[measured] PbFe12O19 (n-type electrode): band gap = 2.3 eV
[measured] CdSc2S4 (Fd-3m, spinel): band gap = 2.3 eV
[measured] ReSi1.75 (film, indirect, polycrystalline film, optical): band gap = 0.12 eV
[measured] Ga0.51In0.49P (film, undoped, sublattice-ordered, MOCVD at 700 C): band gap = 1.84 eV
[measured] Se (monoclinic): band gap = 2.5 eV
[measured] Cs2SnAs2S9 (orthorhombic): band gap = 1.98 eV
[measured] PbTe (Fm-3m, NaCl type, direct, at L, 77 K): band gap = 0.22 eV
[measured] NiO (high-purity, insulating): band gap = 3.8 eV
[measured] AgCl: band gap = 3.28 eV
[measured] K3Ga3(Ge4.95Si2.05)Se20 (monoclinic): band gap = 2.12 eV
[measured] BiOBr (indirect, optical absorption, 293 K): band gap = 2.92 eV
[measured] Cu2ZnSiS4 (orthorhombic): band gap = 3.25 eV
[measured] InSb: band gap = 0.25 eV
[measured] BiOBr (pristine photocatalyst): band gap = 2.73 eV
[measured] HgI2 (exciton series limit, E perpendicular to c, exciton absorption series, 4.2 K): band gap = 2.37 eV
[measured] AlP (300 K): band gap = 2.5 eV
[measured] InP (2e+19 carriers per cm³, p-type, heavily doped): band gap = 1.35 eV
[measured] TiO2 (film, undoped, plasma-enhanced ALD): band gap = 3.17 eV
[measured] BN (hexagonal): band gap = 5.97 eV
[measured] Er2S3 (monoclinic): band gap = 2.58 eV
[measured] GaSb (F-43m, zincblende, direct, extrapolated to 0 K, electroreflectance, 0 K): band gap = 0.82 eV
[measured] SrTiO3 (Al-doped photocatalyst): band gap = 3.2 eV
[measured] VOCl: band gap = 2.1 eV
[measured] Li2ZnGeSe4 (monoclinic, approximate value): band gap = 2.5 eV
[measured] RuSb2Te (skutterudite): band gap = 1.2 eV
[measured] CdS (direct, from analysis of temperature dependence, 300 K): band gap = 2.49 eV
[measured] Al0.3Ga0.2In0.5P (film, approximate value, photoluminescence): band gap = 2.3 eV
[measured] Si (approximate, bulk unstrained, 90 K): band gap = 1.15 eV
[measured] HgBr2: band gap = 3.5 eV
[measured] PbSe: band gap = 0.15 eV
[measured] CdSe (hexagonal, point group 6mm, direct, 298 K): band gap = 1.75 eV
[measured] C (Fd-3m, film, diamond, CVD film): band gap = 5.45 eV